Reported measurements

In the laboratory, CoSO4(H2O)7 (P21/c, at 589 nm, bieberite, synthetic, greatest principal value) shows a refractive index of 1.4885.

According to lab measurements, SiO2 (amorphous, vitreous silica) has a refractive index of 1.45.

According to lab measurements, CoSO4(H2O)7 (bieberite) has a refractive index of 1.477.

In the laboratory, Al2O3 (R-3c, at 589 nm, corundum, in the basal plane) shows a refractive index of 1.767.

According to lab measurements, Al23O27N5 (ceramic, at 589 nm, cubic ALON, 293 K) has a refractive index of 1.793.

According to lab measurements, InAs (film, at 4000 nm) has a refractive index of 3.4.

In the laboratory, SiO2 (amorphous, film, at 500 nm, magnetron sputtered) shows a refractive index of 1.471.

According to lab measurements, NiFe2O4 (at 589 nm, trevorite) has a refractive index of 2.3.